compound	monoclinic angle β (experimental) [°]
Cd4GeSe6 (monoclinic)	109.6
F (α, low-temperature solid)	102.17
K4(H2O)4GeTe4 (203 K)	129.93
Na0.56V2O5	90.91
P4S5	111.66
CsMnF4(H2O)2 (refined in C2; C2/c also reported)	131.46
PbMnO2.75 (powder, monoclinic perovskite-related)	130
Tl4SnSe4 (monoclinic)	102.39
Pb2SO5 (lanarkite)	115.93
MgSiO3 (low-clinoenstatite, acute-angle setting)	71.65
LiCoF4 (monoclinic, 298 K)	114.25
Rb3BP2	110.53
Al2(PO4)(VO4)(H2O)8 (schoderite, monoclinic)	91.77
MoOF4 (monoclinic)	92.5
FeTe2O5Br	108.2
V2Ti3O9 (schreyerite)	119.4
ZnCsPO4 (room-temperature form, NH4LiSO4-type framework)	90.14
TiCl4 (SnBr4 type, 241 K)	102.7
Cu2Mg2(PO4)2(OH)2(H2O)5 (nissonite)	99.33
PrGd(WO4)3	90
NaVO3 (monoclinic)	104.2
SmRbP4O12 (monoclinic, PrNH4P4O12 type)	111.25
MgMn4(Fe0.5Al0.5)4Zn4(PO4)8(OH)4(H2O)20 (ferraioloite, 298 K)	91.031
SiO2 (coesite, B,Al-doped, about 40 ppmw B and 140 ppmw Al, 298 K)	120.37